Laboratory data

Al2O3 (film, higher-barrier electrode of Al-Al2O3-Al tunnel structure, oxide 20-40 A, zero bias, no image-force correction, with Al) | experimental | Schottky barrier for electrons 1.77 eV
Ge (n-type, effective barrier, before dopant segregation, with NiGe) | experimental | Schottky barrier for electrons 0.72 eV
ZnS (n-type, highest reported value, with Au, 300 K) | experimental | Schottky barrier for electrons 2.2 eV
Si (n-type, highest reported value, with Ni2Si) | experimental | Schottky barrier for electrons 0.75 eV
GaAs (with W) | experimental | Schottky barrier for electrons 0.67 eV
GaAs ((110) face, n-type, chemically etched surface, with Sn, 300 K) | experimental | Schottky barrier for electrons 0.67 eV
SiC (P63mc, 4H, Si-face, monolayer graphene contact, Si sublimation, with C) | experimental | Schottky barrier for electrons 0.487 eV
Si (n-type, laterally homogeneous contact, mean of 13 data, with Au) | experimental | Schottky barrier for electrons 0.831 eV
Si (n-type, with GdSi2) | experimental | Schottky barrier for electrons 0.38 eV
GaAs (film, 1e+16 carriers per cm³, MOCVD-grown GaAs, metal deposited in UHV, with W) | experimental | Schottky barrier for electrons 0.79 eV
SiC (6H, n-type, Si face, with Ag, 300 K) | experimental | Schottky barrier for electrons 0.97 eV
Si (n-type Si, interfacial layer present, ideality factor above 1, with Co, 298 K) | experimental | Schottky barrier for electrons 0.72 eV
GaAs ((110) face, n-type, clean surface, with Ba) | experimental | Schottky barrier for electrons 0.94 eV
ZnSe (n-type, Al-doped, approximate, with Au, 298 K) | experimental | Schottky barrier for electrons 1.4 eV
GaAs ((110) face, n-type, cleaved in situ, with Ag) | experimental | Schottky barrier for electrons 0.89 eV
Si0.715Ge0.27C0.015 (film, 1e+17 carriers per cm³, n-type, furnace-annealed contact, with Pt(Si0.715Ge0.27C0.015)) | experimental | Schottky barrier for electrons 0.67 eV
GaAs ((100) face, MBE Ga-covered surface, with Al) | experimental | Schottky barrier for electrons 0.83 eV
Si (n-type, 1e16 donors per cm3, approximate value, with Au) | experimental | Schottky barrier for electrons 0.8 eV
InP (vacuum-cleaved surface, with Ag, 77 K) | experimental | Schottky barrier for electrons 0.5 eV
GaP (with Au) | experimental | Schottky barrier for electrons 1.28 eV
SiC (P63mc, 6H, n-type, as-deposited contact, with Au) | experimental | Schottky barrier for electrons 2 eV
Si ((111) face, n-type Si, polycrystalline metal, UHV cleaved, influenced by cleavage steps, with Ag, 80 K) | experimental | Schottky barrier for electrons 0.78 eV
SiC (P63mc, film, (0001) face, 4H, n-type, as deposited, with Ti0.58W0.42) | experimental | Schottky barrier for electrons 1.22 eV
Ge (with Ag) | experimental | Schottky barrier for electrons 0.47 eV